Task: give the experimental result for FeTi (2p3/2, relative to Fermi level, for Ti).
Answer: core-level binding energy 454.1 eV

Task: give the experimental result for NiGa2O4 (Ga 2p3/2, for Ga).
Answer: core-level binding energy 1118.4 eV

Q: What core-level binding energy has been measured for GdTaO4 (3d3/2, relative to vacuum level, for Gd)?
A: 1227.7 eV.

Q: What core-level binding energy has been measured for NiO (film, O 1s, component in electroplated nickel coating, for O)?
A: 529.6 eV.